- SiO2 (amorphous, film, with Si, Si's edge is higher): size of the valence band offset (experimental) 4.2 eV
- ZnO (film, sputtered ZnO, with GaN, GaN's edge is higher): size of the valence band offset (experimental) 0.7 eV
- Ge ((111) face, approximate, Ge deposited on Si(111) 7x7, with Si, Ge's edge is higher): size of the valence band offset (experimental) 0.4 eV
- GaN (film, GaN grown on InN, c-plane sapphire, with InN, InN's edge is higher): size of the valence band offset (experimental) 0.59 eV